Experimental results

Experiment gives Cu (pure, annealed, 1273 K) a resistivity of 9.4 μΩ cm.
Experiments find that Al has a resistivity of 2.7 μΩ cm.
Experiments find that Au (293 K) has a resistivity of 2.2 μΩ cm.
Experiment gives NbC0.76 (cubic, 298 K) a resistivity of 140 μΩ cm.
Experiments find that MoSi2 has a resistivity of 22 μΩ cm.
Experiments find that CoSi2 (film, codeposited, annealed 900 C) has a resistivity of 25 μΩ cm.
Experiment gives Au0.92Mg0.08 (disordered solid solution, probably at room temperature) a resistivity of 12 μΩ cm.
Experiment gives Zn (commercial rolled) a resistivity of 6.2 μΩ cm.
Experiment gives Cu0.89Al0.11 (polycrystal, 400 K) a resistivity of 11 μΩ cm.
Experiment gives Au0.8294Pd0.1706 (273 K) a resistivity of 8 μΩ cm.
Experiment gives Nb0.705Sn0.295 (vapour-deposited strip, 0.4 mm thick, 77 K) a resistivity of 39 μΩ cm.
Experiment gives Ga (along principal axis 1, 298 K) a resistivity of 56 μΩ cm.
Experiments find that NbB2 (300 K) has a resistivity of 26 μΩ cm.
Experiments find that Ta (200 K) has a resistivity of 8.6 μΩ cm.
Experiment gives Ti (P63/mmc, hcp (α), in the basal plane, 300 K) a resistivity of 47 μΩ cm.
Experiment gives Mo2C (orthorhombic) a resistivity of 71 μΩ cm.
Experiment gives ZrSi2 (film, typical polycrystalline film, 100-300 nm thick) a resistivity of 40 μΩ cm.
Experiment gives Na (ideal part, residual resistivity excluded, 273 K) a resistivity of 4.3 μΩ cm.
Experiments find that W2C (hexagonal L'3) has a resistivity of 80 μΩ cm.
Experiments find that Y (ideal, residual resistivity subtracted, 273 K) has a resistivity of 54 μΩ cm.
Experiments find that Ga (orthorhombic) has a resistivity of 15 μΩ cm.
Experiment gives Fe65Co35 a resistivity of 30 μΩ cm.
Experiments find that Cu0.7Zn0.3 (annealed, 80 K) has a resistivity of 4.1 μΩ cm.
Experiment gives Ag0.397Pd0.603 (polycrystal, annealed) a resistivity of 42 μΩ cm.